{"formula": "MnS2O6(H2O)2 (298 K)", "source": "experimental", "heat capacity [cal/(mol K)]": 57.6}
{"formula": "LiF (Fm-3m, rock-salt)", "source": "experimental", "heat capacity [cal/(mol K)]": 9.994}
{"formula": "Fe3C (298 K)", "source": "experimental", "heat capacity [cal/(mol K)]": 25.3}